Reported measurements

As measured, V2O5 (film, V 2p, minor component of passive oxide layer on Ti6Al4V film, overlaps O 1s satellites, for V) is found to have a core-level binding energy of 516.7 eV.